Experimental results

CaSO4(H2O)2 (gypsum, I2/a cell) by measurement -> unit cell b = 15.202 Å
Mg2Ho (P63/mmc, MgZn2 type) by measurement -> unit cell a = 6.02 Å
AmS (Fm-3m, NaCl type, 298 K) by measurement -> unit cell a = 5.592 Å
CuSO4(H2O)5 (chalcanthite) by measurement -> unit cell a = 6.122 Å, b = 10.695 Å, c = 5.96 Å